Values from experiment

- Ge (close to (C11-C12)/2, not a polycrystal average, 300 K): shear modulus (measured) 41 GPa
- (ZrO2)0.88(Y2O3)0.12 (Fm-3m, fluorite, Hill average from single-crystal constants, 298 K): shear modulus (measured) 85.4 GPa